Measured properties

Experiment gives Cu2O (in equilibrium with 0.1 Torr oxygen, for Cu, 1273 K) a diffusion coefficient of 3.2e-08 cm²/s.
Experiment gives Ag (2 at% solute in source alloy, for In, 1073 K) a diffusion coefficient of 1.9e-09 cm²/s.
Experiment gives LiNbO3 (Li2O out-diffusion in vacuum, from erfc profile fit, for Li, in the basal plane, 1373 K) a diffusion coefficient of 4.2e-09 cm²/s.
Experiment gives ZnO (for O, 1273 K) a diffusion coefficient of 2.21e-15 cm²/s.
Experiments find that Ge (for Tl, 1073 K) has a diffusion coefficient of 1.5e-13 cm²/s.
Experiments find that Si (for B, 1473 K) has a diffusion coefficient of 1.3e-12 cm²/s.
Experiments find that Fe (α, for C, 1058 K) has a diffusion coefficient of 1.76e-06 cm²/s.
Experiments find that Pd (for H, 300 K) has a diffusion coefficient of 3.6e-07 cm²/s.
Experiment gives Ni81P19 (amorphous, apparent, charging current 20 mA/cm2, for H, 298 K) a diffusion coefficient of 1.38e-10 cm²/s.
Experiment gives Fe (Fm-3m, austenite, 1.35 wt% C in austenite, for C, 1273 K) a diffusion coefficient of 7.8e-07 cm²/s.
Experiment gives GaAs (for C, 1098 K) a diffusion coefficient of 1.04e-16 cm²/s.
Experiment gives Mg (for Mg, 823 K) a diffusion coefficient of 3.6e-09 cm²/s.
Experiments find that CdS (for I, 1273 K) has a diffusion coefficient of 5e-12 cm²/s.
Experiments find that Ce0.7Gd0.3O1.85 (for O, 985 K) has a diffusion coefficient of 6e-08 cm²/s.
Experiments find that Cu0.983In0.017 (intrinsic diffusion coefficient, for Cu, 1043 K) has a diffusion coefficient of 1.9e-10 cm²/s.
Experiments find that Cu0.7Zn0.3 (for Cu, 1098 K) has a diffusion coefficient of 1.5e-09 cm²/s.